Values from experiment

compound & method & density [g/cm³] \\
\hline
Fe0.903S (pyrrhotite, natural crystal, initial density of shock sample) & experiment & 4.593 \\
CoAs3 (skutterudite, cubic, mineral, specific gravity) & experiment & 6.5 \\
SiO2 (amorphous, fused quartz glass, unheated, 298 K) & experiment & 2.21 \\
Cu (polycrystal, wire softened by heating and water quenching) & experiment & 8.91 \\
V (298 K) & experiment & 6.092 \\
Dy2(SO4)3(H2O)8 (monoclinic) & experiment & 3.119 \\
Na8Pb2(Ge2S6)2 (monoclinic, calculated from X-ray cell) & experiment & 3.543 \\
CsFe(SO4)2(H2O)12 (293 K) & experiment & 2.061 \\
BeO (fiber) & experiment & 3 \\
Mn3B7O13Cl (chambersite) & experiment & 3.49 \\
SiO2 (β-cristobalite) & experiment & 2.21 \\
P (amorphous, specific gravity, water at 0 C = 1) & experiment & 2.089 \\